{"formula": "PtP2 (pyrite type)", "source": "measured", "unit cell": "a = 5.696 Å"}
{"formula": "ErPO4 (I41/amd, xenotime)", "source": "measured", "unit cell": "a = 6.851 Å, c = 5.997 Å"}
{"formula": "Co2Zr (Fd-3m, C15)", "source": "measured", "unit cell": "a = 6.929 Å"}
{"formula": "Fe2W (P63/mmc, C14, 298 K)", "source": "measured", "unit cell": "a = 4.736 Å, c = 7.719 Å"}
{"formula": "MoS2 (rhombohedral)", "source": "measured", "unit cell": "a = 3.16 Å, c = 18.45 Å"}
{"formula": "CaS (Fm-3m, NaCl type)", "source": "measured", "unit cell": "a = 5.686 Å"}
{"formula": "Ni4N (Pm-3m)", "source": "measured", "unit cell": "a = 3.72 Å"}
{"formula": "NdSe2 (P4/nmm, Cu2Sb type)", "source": "measured", "unit cell": "a = 4.133 Å, c = 8.407 Å"}
{"formula": "Tl5Cu14Se10", "source": "measured", "unit cell": "a = 18.097 Å, b = 3.958 Å, c = 18.118 Å"}
{"formula": "Hg2I2 (I4/mmm, moschelite)", "source": "measured", "unit cell": "a = 4.92 Å, c = 11.6 Å"}
{"formula": "Lu(Rh0.85Ru0.15)4B4 (I41/acd, LuRu4B4 type)", "source": "measured", "unit cell": "a = 7.445 Å, c = 14.837 Å"}
{"formula": "KBr (host lattice for dilute Eu2+ doping)", "source": "measured", "unit cell": "a = 6.6 Å"}